| compound | Young's modulus [GPa], experimental |
|---|---|
| ZrC (1363 K) | 359 |
| Pt (electrodeposit) | 152 |
| Cu57Zr43 (amorphous, metallic glass) | 74.48 |
| Fe | 211.4 |
| TiB2 (film, hexagonal, thick PVD coating) | 600 |
| ZnSe (F-43m, sphalerite) | 67.2 |
| SiO2 (amorphous, film) | 66 |
| Pb (293 K) | 14.71 |
| Pd81Si19 (amorphous) | 80 |
| Mg (hcp) | 44.7 |
| Cu (bulk material) | 120 |
| Ti50Zr10Nb10Ta30 (polycrystal, bcc, about 5 nm grains, cold rolled 99%, annealed at 873 K) | 42 |
| Mn (293 K) | 201 |
| Cu (film, electroplated, (111) textured, approximate value) | 150 |
| Ir (Fm-3m, fcc, approximate) | 514 |
| Si3N4 (amorphous, film, PECVD at 300 °C, mixed frequency) | 150 |
| Cu (commercial purity, typical value, 298 K) | 120 |
| NaCl (literature value) | 37 |
| Ni0.903Mo0.097 (film, electrodeposited, 15 wt% Mo, about 6 nm grains) | 194 |
| Cu (Fm-3m, fcc, average modulus) | 110 |
| Si3N4 (hexagonal) | 318 |
| KBr | 27.4 |
| Sn (β (tetragonal)) | 55 |
| Cu (bulk copper reference) | 118 |